MnSe
Band gap: 2.5 eV

DyMn₂O₅
Band gap: 1.78 eV

Mn₂Ga
Band gap: 0 eV

MnTe
Band gap: 1.3 eV